Experimental results

Researchers measured TlGaP2O7 (NaFeP2O7 (I) type) and found that its monoclinic angle β is 105.82 °.
When Rb4U5O16Cl2 (monoclinic) is measured, the monoclinic angle β is 134.22 °.
When Pb5Sb8S17 (plagionite) is measured, the monoclinic angle β is 107.17 °.
When Ca1.95Eu0.05Si5N8 (powder, monoclinic, 8 wt% BaF2 added, Ba partly on Ca site) is measured, the monoclinic angle β is 112.07 °.
Researchers measured Te(OH)6(Rb2H2P2O7)2 (P21/n setting) and found that its monoclinic angle β is 114.12 °.
Researchers measured Mg5(CO3)4(OH)2(H2O)4 (hydromagnesite) and found that its monoclinic angle β is 114 °.
When Gd2Cl2C2 is measured, the monoclinic angle β is 95.23 °.
Researchers measured Mg2Ca0.2Fe0.5Al5.3Si4O17.6(OH)2.4 (yoderite) and found that its monoclinic angle β is 106 °.
Researchers measured MgSO4(H2O)6 (hexahydrite) and found that its monoclinic angle β is 98.28 °.
Researchers measured Bi2Mo2O9 and found that its monoclinic angle β is 90.13 °.
Researchers measured (NH4)2KMnF6 (monoclinic distorted elpasolite) and found that its monoclinic angle β is 91.37 °.
When ThSe3 (ZrSe3 type) is measured, the monoclinic angle β is 97.2 °.
Researchers measured GdCl3(H2O)6 (monoclinic) and found that its monoclinic angle β is 93.65 °.
When Be3SiO4(OH)2 (sphaerobertrandite) is measured, the monoclinic angle β is 106.09 °.
Researchers measured PbAl2Si2O8 (celsian, 298 K) and found that its monoclinic angle β is 115.24 °.
When Pt(NH3)4PtI2(NH3)4(HSO4)4(H2O)2 is measured, the monoclinic angle β is 126.22 °.
When Na3CsP4O12(H2O)3 (monoclinic) is measured, the monoclinic angle β is 95.24 °.
Researchers measured PrPO4 (monazite) and found that its monoclinic angle β is 103.85 °.
Researchers measured (H3O)Ce(SO4)2(H2O) and found that its monoclinic angle β is 96.53 °.
When Tl5.6As15S25.3 (imhofite) is measured, the monoclinic angle β is 108.28 °.
Researchers measured TaSe3 (high-pressure form, monoclinic) and found that its monoclinic angle β is 109.6 °.
Researchers measured K2Ga2As3 (monoclinic) and found that its monoclinic angle β is 90.4 °.
When CsErP2O7 is measured, the monoclinic angle β is 104.2 °.
Researchers measured KHCO3 (P21/a setting, 301 K) and found that its monoclinic angle β is 104.64 °.